When Ta3Sn (Pm-3n, A-15, approximate composition) is measured, the superconducting temperature is 8.3 K.
Researchers measured ZrOsAs and found that its superconducting temperature is 8 K.
Researchers measured Dy2Ba4Cu7O15 (Cmmm, 247, maximum Tc; O15-delta) and found that its superconducting temperature is 50 K.
Researchers measured Sr(Pd0.99Co0.01)2Ge2 (I4/mmm, ThCr2Si2 type) and found that its superconducting temperature is 2.8 K.